Values from experiment

formula, source, standard entropy [J/(mol K)]
"MgCl2(H2O)6 (monoclinic, 298 K)", experimental, 366.1
"SrSO4 (Pnma, celestite, 298 K)", experimental, 118
TiBr3 (298 K), experimental, 182
"KAl2(AlSi3O10)(OH)2 (muscovite, 298.15 K)", experimental, 287.86
Mg3Al(OH)8(CO3)0.5(H2O)2.5 (298 K), experimental, 411
CdCl2(H2O) (298 K), experimental, 167.8
"FeO (wustite, 298 K)", experimental, 60.75
"Na0.68Ca0.66Al1.99Si3.01O10(H2O)2.647 (mesolite, 298.15 K)", experimental, 363